[experimental] BiFeO3 (Fe 2p3/2, lightly Gd-doped sample, for Fe): core-level binding energy = 710 eV
[experimental] Te (3s, from valence band top, for Te): core-level binding energy = 1006 eV
[experimental] Cu2ZnSnS4 (3d3/2, for Sn): core-level binding energy = 494.9 eV
[experimental] Cu (calibration line, core level not named, for Cu): core-level binding energy = 932.7 eV
[experimental] CuFeS2 (chalcopyrite, Cu 2p, unleached pyrite-type ore mineral, for Cu): core-level binding energy = 932.4 eV
[experimental] Ru (N2 edge (4p1/2), for Ru): core-level binding energy = 46.5 eV
[experimental] MoS2 (3d5/2, referenced to Au 4f7/2 = 83.8 eV, for Mo): core-level binding energy = 228.9 eV
[experimental] MnO2 (O 1s, average of database entries, for O): core-level binding energy = 529.6 eV
[experimental] Ga2O3 (film, β, 2p1/2, for Ga): core-level binding energy = 1144.4 eV
[experimental] C3N4 (powder, graphitic (g-CN, heptazine-based), C 1s, sp2 C in N-C=N, for C): core-level binding energy = 287.8 eV
[experimental] B4C (1s, for B): core-level binding energy = 186 eV
[experimental] Ni2P (2p3/2, for P): core-level binding energy = 129.5 eV